- HgS (vermilion): density (experimental) 8.09 g/cm³
- SnS2 (P-3m1): density (experimental) 4.47 g/cm³